Values from experiment

formula, source, reflectance [%]
"FeS2 (at 600 nm, pyrite)", experimental, 55
"CaWO4 (scheelite, white light (3050 K source), relative to pyrite 54.5%, 298 K)", experimental, 10
"AgFe2S3 (Cmce, at 420 nm, sternbergite, R2, higher reflectance of anisotropic section)", experimental, 31
"NiSbS (at 650 nm, ullmannite)", experimental, 46.5
"Ti (film, at 1800 nm, vapour-deposited on aluminium foil, 80-100 nm thick, read from smooth curve, 298 K)", experimental, 54.4
"CoFe2O4 (Fd-3m, at 633 nm, spinel)", experimental, 22
"Cu (at 5000 nm, polished, 293 K)", experimental, 96.8
"Al (film, at 500 nm, evaporated film, 298 K)", experimental, 92
"Na2Ta4O11 (R-3c, at 650 nm, natrotantite)", experimental, 12
"Tl4Hg3Sb2As8S20 (at 400 nm, vrbaite, R1, lower of two polarised reflectances)", experimental, 45.8
"SrF2 (at 40000 nm, reststrahlen peak maximum, 298 K)", experimental, 95
"Cr (film, at 400 nm, freshly evaporated)", experimental, 58
"Pt (film, at 600 nm, normal incidence, mirror coating)", experimental, 75.2
"Sn (at 7000 nm, polished surface)", experimental, 87
"Ge (Fd-3m, at 8700 nm, diamond)", experimental, 35.4
Cu (at 500 nm), experimental, 65
"CaSb10O10S6 (C2/c, at 486 nm, sarabauite, R2, polished section)", experimental, 25.8
"SnS (Pnma, at 640 nm, herzenbergite, R1, lower of two polarisations)", experimental, 40
"BaSO4 (at 22000 nm, baryte, along c)", experimental, 6.31
"Nb (Im-3m, at 650 nm, bcc, 298 K)", experimental, 50.5
"Fe2O3 (R-3c, at 1000 nm, hematite, mean of natural grains, unpolarised, specular)", experimental, 20.7
"CuS (at 589 nm, covellite, along c)", experimental, 21.7
Fe (at 400 nm), experimental, 55
"Ir (at 550 nm, specular)", experimental, 70